- InP (F-43m, polycrystal, zincblende, direct, Zn-doped p-type, photoemission, 300 K): band gap (measured) 1.34 eV
- PbSe (lightly doped, 300 K): band gap (measured) 0.3 eV
- CdS (direct): band gap (measured) 2.3 eV
- Cu2O (Pn-3m, cubic): band gap (measured) 2.2 eV
- CaTiO3: band gap (measured) 3.49 eV
- P (orthorhombic): band gap (measured) 0.33 eV
- Se (amorphous, film): band gap (measured) 2.2 eV
- CsF: band gap (measured) 9.9 eV
- Bi2Se3 (approximate bulk gap): band gap (measured) 0.3 eV
- CuInSe2 (n-type, from absorption edge, photoacoustic spectroscopy, 298 K): band gap (measured) 1.01 eV
- InN (P63mc, wurtzite, direct, 300 K): band gap (measured) 0.7 eV
- CdGa2Se4 (I-4, defect chalcopyrite, 298 K): band gap (measured) 2.43 eV